Experimental results

By experiment, one obtains for Pt0.823Ru0.177 (10 wt% Ru alloy, 293 K) a resistivity of 43 μΩ cm. By experiment, one obtains for Os (273 K) a resistivity of 9.1 μΩ cm. Measurements on Lu yield a resistivity of 54 μΩ cm. Measurements on Cu0.7962Pd0.2038 (350 K) yield a resistivity of 17 μΩ cm. Measurements on U (α, along [100], 273 K) yield a resistivity of 39 μΩ cm. By experiment, one obtains for Nb (Im-3m, bcc, 295 K) a resistivity of 14 μΩ cm. Measurements on Os (273 K) yield a resistivity of 8.9 μΩ cm. Measurements on Pt0.65Ir0.35 (fcc solid solution, approximate value, depends on heat treatment, 293 K) yield a resistivity of 36 μΩ cm. Measurements on TiN (Fm-3m, rock salt) yield a resistivity of 22 μΩ cm. Measurements on Al (conductivity, approximate, 293 K) yield a resistivity of 2.9 μΩ cm. By experiment, one obtains for Cd (near 273 K (temperature printed as 237 K), in the basal plane) a resistivity of 6.4 μΩ cm. Measurements on Mg (P63/mmc, hcp, along c, 298 K) yield a resistivity of 3.7 μΩ cm. By experiment, one obtains for Co (hexagonal) a resistivity of 5.6 μΩ cm. Measurements on Ru (100 K) yield a resistivity of 1.4 μΩ cm. By experiment, one obtains for Nb (293 K) a resistivity of 14 μΩ cm. By experiment, one obtains for Ni5Si2 (293 K) a resistivity of 150 μΩ cm. Measurements on Ni (conductivity, high purity, 300 K) yield a resistivity of 6.8 μΩ cm. Measurements on Cu (approximate, 273 K) yield a resistivity of 1.5 μΩ cm. Measurements on Cu0.9025Zn0.0975 (0% cold work, from relative conductivity) yield a resistivity of 3.8 μΩ cm. Measurements on Os (ideal, residual resistivity subtracted, 80 K) yield a resistivity of 1.1 μΩ cm. By experiment, one obtains for Cu0.878Au0.122 (70 wt% Cu, 300 K) a resistivity of 7.3 μΩ cm. By experiment, one obtains for USi3 (Pm-3m, AuCu3 type, 300 K) a resistivity of 25 μΩ cm. By experiment, one obtains for Np (polycrystal, 811.2 K) a resistivity of 121 μΩ cm. By experiment, one obtains for VN0.71 (300 K) a resistivity of 127 μΩ cm. Measurements on TaSi2 yield a resistivity of 50 μΩ cm. By experiment, one obtains for Cu (fcc) a resistivity of 1.7 μΩ cm. Measurements on Ca (293 K) yield a resistivity of 3.3 μΩ cm. Measurements on Cr2B (film, deposited film, may depend on deposition, 293 K) yield a resistivity of 52 μΩ cm. By experiment, one obtains for Ba (printed as electrical conductivity, 293 K) a resistivity of 36 μΩ cm. Measurements on Al (conductivity, high purity, 300 K) yield a resistivity of 2.6 μΩ cm. Measurements on Zr (295 K) yield a resistivity of 42 μΩ cm. By experiment, one obtains for Yb (fcc, 298 K) a resistivity of 28 μΩ cm.